Laboratory data

| formula | refractive index, experimental |
|---|---|
| GaSe (at 1060 nm, in the basal plane, 293 K) | 2.91 |
| LaF3 (at 442 nm, 300 K) | 1.615 |
| KH2PO4 (at 1529.53 nm, tetragonal, along c) | 1.4551 |
| NH4Na(SO4)(H2O)2 (P212121, at 589 nm, lecontite, middle principal value) | 1.452 |
| Ca(NbO3)2 (Pbcn, fersmite, least principal value) | 2.07 |
| KMg3AlSi3O10(OH)2 (at 589 nm, phlogopite, natural crystal, near-ideal composition, middle principal value) | 1.564 |
| As2S3 (amorphous, film, at 601 nm, 298 K) | 2.8591 |
| SrCO3 (Pnma, at 589 nm, strontianite, greatest principal value) | 1.667 |
| BaCO3 (at 589 nm, witherite, least principal value) | 1.529 |
| MgCl2 | 1.6 |
| KCl (transparent region) | 1.45 |
| K5(UO2)2F9 (at 589 nm, greatest principal value) | 1.536 |
| MnSO4(H2O)5 (at 589 nm, triclinic, anisotropic crystal) | 1.508 |
| Se (amorphous, constant over 2-10 um wavelength) | 2.4 |
| HgO (at 589 nm, average of principal indices) | 2.5 |
| K5Pr(SO4)4 (at 488 nm, greatest principal value) | 1.59 |
| TiO2 (film, approximate, visible light) | 2.5 |
| Al2SiO4F2 (at 486.1 nm, topaz, middle principal value) | 1.6234 |
| Sb2O3 (senarmontite, red light) | 2.073 |
| SiO2 (film) | 1.45 |
| Mg2SiO4 (at 589 nm, forsterite, cobalt-doped, greatest principal value) | 1.67 |
| Ge2Sb2Te5 (film, at 780 nm, crystalline phase, 298 K) | 4.7 |
| BaBr2(H2O)2 (C2/c, at 589 nm, monoclinic, least principal value) | 1.7129 |
| CaV12O30(H2O)14 (fernandinite, mean index, approximate) | 2.05 |